Laboratory data

- KH2PO4 (at 546.1 nm, r41, unclamped, 298 K): Pockels coefficient (lab-measured) -8.77 pm/V
- GaAs (r41): Pockels coefficient (lab-measured) 1.43 pm/V
- BaTiO3 (at 630 nm, 4mm, r13, clamped): Pockels coefficient (lab-measured) 8 pm/V
- Sn2P2S6 (at 633 nm, monoclinic, r131, unclamped, uncertainty 15, 298 K): Pockels coefficient (lab-measured) 25 pm/V
- LiTaO3 (at 630 nm, r33): Pockels coefficient (lab-measured) 35.8 pm/V
- ZnSe (at 633 nm, cubic -43m, r41): Pockels coefficient (lab-measured) 2 pm/V
- ZnS (at 546 nm, cubic (-43m), r41, unclamped): Pockels coefficient (lab-measured) 2 pm/V
- LiNbO3 (R3c, r13, clamped, congruent composition): Pockels coefficient (lab-measured) 8.6 pm/V
- LiNbO3 (largest coefficient): Pockels coefficient (lab-measured) 31 pm/V
- ZnS (P63mc, wurtzite, r13): Pockels coefficient (lab-measured) 0.9 pm/V
- CdS (at 10600 nm, wurtzite, effective rc, unclamped): Pockels coefficient (lab-measured) 5.5 pm/V
- LiNbO3 (at 632.8 nm, r22, unclamped, congruent, 298 K): Pockels coefficient (lab-measured) 6.4 pm/V